Reported measurements

## CuI (P-6m2, powder, β, 598 K)
Measured results
unit cell: a = 4.289 Å, c = 7.189 Å

## Pb4FeSb6S14 (jamesonite)
Measured results
unit cell: a = 15.65 Å, b = 19.03 Å, c = 4.03 Å

## CuBiS2 (emplectite)
Measured results
unit cell: a = 6.143 Å, b = 3.919 Å, c = 14.528 Å

## P3N3(NH2)6(NH3)0.5
Measured results
unit cell: a = 11.395 Å, b = 12.935 Å, c = 12.834 Å

## SiO2 (P41212, keatite)
Measured results
unit cell: a = 7.46 Å, c = 8.61 Å

## Tl0.5V2F6 (orthorhombic hexagonal-tungsten-bronze type)
Measured results
unit cell: a = 7.479 Å, b = 12.841 Å, c = 7.572 Å

## CaCrO4 (I41/amd, chromatite)
Measured results
unit cell: a = 7.242 Å, c = 6.29 Å

## (PbS)1.13TaS2 (misfit layer, PbS layer subcell, misfit direction)
Measured results
unit cell: a = 5.803 Å

## UIr2Si2 (P4/nmm, CaBe2Ge2 type)
Measured results
unit cell: a = 4.087 Å, c = 9.829 Å

## Cd0.54Mg0.46Se (P63mc, wurtzite)
Measured results
unit cell: a = 4.245 Å, c = 6.909 Å

## Ba0.835Mg0.67Al10.33O17 (β''-alumina)
Measured results
unit cell: a = 5.619 Å, c = 34.084 Å

## CuNiBiS3 (mückeite)
Measured results
unit cell: a = 7.509 Å, b = 12.551 Å, c = 4.877 Å